[measured] SiO2 (amorphous, 600 K): volume thermal expansion coefficient = 1.8 10⁻⁶/K
[measured] Na2HPO4(H2O)12 (85 to 290 K): volume thermal expansion coefficient = 78.7 10⁻⁶/K